Measured properties

formula	unit cell (lab-measured)
SO2(NH2)2 (orthorhombic)	a = 9.14 Å, b = 16.85 Å, c = 4.58 Å
Ba2Fe30O46	c = 84.1 Å